OsZr
Band gap: 0 eV

Os4Al13
Band gap: 0 eV